Laboratory data

[measured] Mg5Ca(CO3)(PO4)3(OH) (P-1, heneuite, calculated from X-ray cell): density = 3 g/cm³
[measured] TiO2 (P42/mnm, rutile, initial density before shock): density = 4.2 g/cm³
[measured] KrF2 (solid): density = 3.2 g/cm³
[measured] Tb (printed as specific gravity): density = 8.2 g/cm³
[measured] VB2 (hexagonal, theoretical density): density = 5.1 g/cm³
[measured] VB (orthorhombic): density = 5.3 g/cm³
[measured] CaC2 (tetragonal): density = 2.2 g/cm³
[measured] Ca7Si16O38(OH)2 (P-1, K-phase): density = 2.4 g/cm³
[measured] Se (red α, 293 K): density = 4.5 g/cm³
[measured] MoS2 (P63/mmc, molybdenite, synthetic): density = 5.1 g/cm³
[measured] Si (approximate): density = 2.3 g/cm³
[measured] Ca3Al2Si3O12 (Ia-3d, garnet): density = 3.6 g/cm³